[experimental] Ca1.805Al2.183Fe0.959Ti0.012Mg0.018Si3.017O12(OH) (at 589 nm, epidote, natural, least principal value): refractive index = 1.7
[experimental] GaSe (at 589 nm): refractive index = 2.9
[experimental] Cs2Ce(NO3)6 (at 589 nm, greatest principal value): refractive index = 1.7
[experimental] Mg6Fe2(OH)16CO3(H2O)4 (at 589 nm, sjögrenite, hexagonal, along c): refractive index = 1.6
[experimental] YPO4 (I41/amd, at 589 nm, xenotime, natural mineral, in the basal plane): refractive index = 1.7
[experimental] CeO2 (infrared): refractive index = 2.1
[experimental] FeOOH (at 589 nm, goethite, greatest principal value): refractive index = 2.4
[experimental] K2Mn2(SO4)3 (at 589 nm, approximate value): refractive index = 1.6